Reported measurements

GaAs (minority carriers, n-type, low doping) by measurement -> hole mobility 400 cm²/(V s)
InAs (approximate, 300 K) by measurement -> hole mobility 500 cm²/(V s)
InP (F-43m, zincblende, acceptor density about 1e15 cm-3, 77 K) by measurement -> hole mobility 1000 cm²/(V s)
CoSb3 (Im-3, skutterudite, p-type, approximate, 298 K) by measurement -> hole mobility 2000 cm²/(V s)
Sb2Te3 (R-3m, film, 8.5e+19 carriers per cm³, p-type, nanocrystalline film, Hall, 298 K) by measurement -> hole mobility 34 cm²/(V s)
SnS (film, 1e+16 carriers per cm³, orthorhombic, p-type, sulphurised at 300 C, Hall) by measurement -> hole mobility 0.96 cm²/(V s)
InSb (F-43m, zincblende, acceptor density about 1e15 cm-3, 77 K) by measurement -> hole mobility 9000 cm²/(V s)
ZnSe (film, p-type, N-doped epilayer, hole density 2.15e17 cm-3 at 293 K, Hall, 77 K) by measurement -> hole mobility 220 cm²/(V s)
AlSb (F-43m, sphalerite, 298 K) by measurement -> hole mobility 550 cm²/(V s)
Pb0.8Sn0.2Te (2.6e+19 carriers per cm³, p-type, 1.7e-3 at.% Ag, Hall, 300 K) by measurement -> hole mobility 310 cm²/(V s)
IrSb3 (skutterudite, approximate, 298 K) by measurement -> hole mobility 1200 cm²/(V s)
CuInS2 (I-42d, 1e+17 carriers per cm³, roquesite, p-type bulk, annealed under maximum S pressure, 300 K) by measurement -> hole mobility 15 cm²/(V s)
AlSb (intrinsic, 298 K) by measurement -> hole mobility 500 cm²/(V s)
HgTe (298 K) by measurement -> hole mobility 350 cm²/(V s)
C (Fd-3m, diamond, heavy holes, 300 K) by measurement -> hole mobility 1600 cm²/(V s)
Al0.85Ga0.15As (film, 8.7e+17 carriers per cm³, p-type, Mg-doped, LPE, Hall) by measurement -> hole mobility 31 cm²/(V s)
Al0.08Ga0.92N (film, 1.5e+19 carriers per cm³, Mg-doped p-type, OMVPE-grown, inter-grain scattering present, approximate, Hall) by measurement -> hole mobility 9 cm²/(V s)
InSb (purest material, drift, 300 K) by measurement -> hole mobility 1000 cm²/(V s)
GaAs (purest material, drift, 300 K) by measurement -> hole mobility 320 cm²/(V s)
InP (listed as (light) hole mobility, 298 K) by measurement -> hole mobility 150 cm²/(V s)
PbTe (Fm-3m, halite, 298 K) by measurement -> hole mobility 600 cm²/(V s)
Bi1.04Cu1.05Se0.99I0.01O (4e+18 carriers per cm³, p-type at this temperature, mixed conduction, Hall, 873 K) by measurement -> hole mobility 31 cm²/(V s)
PbSe (typical bulk value, 298 K) by measurement -> hole mobility 1000 cm²/(V s)
SiC (F-43m, 3C, 600 K) by measurement -> hole mobility 7 cm²/(V s)
GaAs (8.9e+18 carriers per cm³, p-type, Be-implanted layer, annealed 950 C 50 s, Hall) by measurement -> hole mobility 95 cm²/(V s)
CuGaTe2 (I-42d, chalcopyrite, p-type) by measurement -> hole mobility 40 cm²/(V s)